Experimental results

| formula | hyperfine field [T], measured |
|---|---|
| Fe (dilute impurity in iron host, for Cs) | 27.6 |
| Fe0.714Mn0.286 (hcp, extrapolated to 0 K, cold rolled, for Fe, 0 K) | 1.6 |
| Fe2O3 (R-3c, hematite, natural hematite in claystone, horizontal drill, for Fe) | 50.9 |
| Li0.5Fe2.5O4 (spinel, B-site, for Fe, 300 K) | 51.5 |
| BaFe12O19 (P63/mmc, magnetoplumbite, 4f1 site, for Fe, 298 K) | 48.9 |
| La0.4Sr0.6Co0.2Fe0.8O3 (perovskite, Fe5+ sextet, for Fe, 77 K) | 28 |
| Eu1.85Sr0.15Cu0.99Fe0.01O4 (polycrystal, T', E site (fourfold), from relaxation lineshape, for Fe, 4.2 K) | 34 |
| Y3Al0.2Cr0.2Fe4.6O12 (Ia-3d, powder, garnet, octahedral (a) site, for Fe, 298 K) | 48.2 |